Researchers measured Au (single vacancy; self-diffusion activation energy minus vacancy formation energy) and found that its vacancy migration energy is 0.83 eV.

Researchers measured Au (stage III recovery, ascribed to single vacancies) and found that its vacancy migration energy is 0.86 eV.

Researchers measured CsCl (for Cl) and found that its vacancy migration energy is 0.3 eV.

Researchers measured Mo (bcc) and found that its vacancy migration energy is 1.7 eV.

When RbCl (for Rb) is measured, the vacancy migration energy is 0.66 eV.

Researchers measured Si (doubly negative vacancy V--) and found that its vacancy migration energy is 0.17 eV.

Researchers measured Ge (approximate, oxygen-doped) and found that its vacancy migration energy is 0.2 eV.

Researchers measured MgAl2O4 (for O) and found that its vacancy migration energy is 2.7 eV.

When NaCl (for Na) is measured, the vacancy migration energy is 0.65 eV.

Researchers measured BaF2 (free vacancy, for F) and found that its vacancy migration energy is 0.59 eV.

Researchers measured Cu (Fm-3m, fcc, deduced from annealing stage III after irradiation) and found that its vacancy migration energy is 0.7 eV.

When Mo (for Mo) is measured, the vacancy migration energy is 1.3 eV.

Researchers measured LiFePO4 (Si-doped, approximate, for Li, along c) and found that its vacancy migration energy is 0.7 eV.

Researchers measured BaTi0.995Mg0.005O2.995 (ceramic, Mg-doped BaTiO3, from Arrhenius relaxation time, for O, 673 to 773 K) and found that its vacancy migration energy is 1.08 eV.

Researchers measured PbF2 (Fm-3m, β, for F) and found that its vacancy migration energy is 0.27 eV.

Researchers measured Re (P63/mmc, hcp) and found that its vacancy migration energy is 2.2 eV.

When Al2O3 (sapphire (alpha), doubly charged oxygen vacancy, for O) is measured, the vacancy migration energy is 2.5 eV.

Researchers measured LaF3 (tysonite, from conductivity slope, 415 to 715 K, for F) and found that its vacancy migration energy is 0.26 eV.

When SrTiO3 (activation energy of oxygen vacancy mobility, high-temperature data, for O) is measured, the vacancy migration energy is 1.1 eV.

When NaI (for Na) is measured, the vacancy migration energy is 0.6 eV.

Researchers measured Ce0.89Sm0.11O1.945 (activation energy of oxygen vacancy diffusion within single grains, for O, 253 to 433 K) and found that its vacancy migration energy is 1.12 eV.

When C (diamond) is measured, the vacancy migration energy is 2.3 eV.

Researchers measured Si (lower of two values, depending on vacancy charge state (Fermi level), 80 to 100 K) and found that its vacancy migration energy is 0.18 eV.

Researchers measured NaCl (anion vacancy, migration enthalpy, for Cl) and found that its vacancy migration energy is 1 eV.

Researchers measured AgCl (Fm-3m, rocksalt, Debye-Hückel defect interactions included, for Ag) and found that its vacancy migration energy is 0.26 eV.

When Nb (bcc) is measured, the vacancy migration energy is 0.55 eV.

Researchers measured Fe (α (bcc), ferromagnetic) and found that its vacancy migration energy is 0.55 eV.

Researchers measured Cu (fcc) and found that its vacancy migration energy is 0.8 eV.

Researchers measured KCl (anion vacancy, enthalpy from diffusion studies, for Cl) and found that its vacancy migration energy is 0.9 eV.

When KBr (for Br) is measured, the vacancy migration energy is 0.87 eV.

Researchers measured W (assignment to single vacancy uncertain) and found that its vacancy migration energy is 1.93 eV.

When LiBr (for Li) is measured, the vacancy migration energy is 0.39 eV.